Laboratory data

Si (Imma, Si-XI, to hexagonal-primitive (Si-V), 298 K) was studied experimentally, and its transition pressure equals 15.6 GPa.
As measured, Eu (to h (hexagonal close-packed)) is found to have a transition pressure of 12.5 GPa.
As measured, NaClO4 (I, to phase II, 423 K) is found to have a transition pressure of 2.7753 GPa.
As measured, SnO2 (CaCl2 type, to alpha-PbO2 type) is found to have a transition pressure of 14 GPa.
In2O3 (R-3c, corundum-type rhombohedral, to Pbca (Rh2O3-III type), onset on compression, metastable starting phase, 298 K) was studied experimentally, and its transition pressure equals 15 GPa.
As measured, Te (beta-Po type, to bcc) is found to have a transition pressure of 27 GPa.
As measured, YbS (isostructural (isomorphic) transition) is found to have a transition pressure of 10 GPa.
H2O (ice VI, to ice VII or VIII, at VI-VII-VIII triple point, temperature approximate, 273 K) was studied experimentally, and its transition pressure equals 2.1 GPa.
KNO3 (between modifications II and III, 293 K) was studied experimentally, and its transition pressure equals 0.2898 GPa.
VOCl (to incommensurate structure, approximate) was studied experimentally, and its transition pressure equals 15 GPa.
C (graphite, to diamond, onset under shock loading normal to basal plane) was studied experimentally, and its transition pressure equals 20 GPa.
As measured, Fe (α, to ε, 298 K) is found to have a transition pressure of 13 GPa.
CeGa2 (P6/mmm, AlB2 type, to hP3-UHg2 type, 298 K) was studied experimentally, and its transition pressure equals 16 GPa.
NH4NO3 (solid, between phases II and IV, 380 K) was studied experimentally, and its transition pressure equals 0.3923 GPa.
As measured, HgAl2Se4 (I-4, defect chalcopyrite, to disordered NaCl type, on compression) is found to have a transition pressure of 12.7 GPa.
As measured, MgSiO3 (perovskite (bridgmanite), to CaIrO3-type post-perovskite, approximate, 2500 K) is found to have a transition pressure of 125 GPa.